Measured properties

As measured, CdPr2S4 (I-43d, Th3P4 type, directly measured) is found to have a density of 5.34 g/cm³.